PbTe (for Sb, 523 to 773 K) was studied experimentally, and its activation energy of diffusion equals 36 kcal/mol.

Cr (chemical diffusion, 2 at.% Nb, for Nb, 1373 to 1897 K) was studied experimentally, and its activation energy of diffusion equals 98 kcal/mol.

As measured, Nb (chemical diffusion, 0.3-1.0 at.% C, for C, 1873 to 2393 K) is found to have an activation energy of diffusion of 38 kcal/mol.

Fe (Im-3m, polycrystal, α, bcc, for Fe, 1082 to 1162 K) was studied experimentally, and its activation energy of diffusion equals 60 kcal/mol.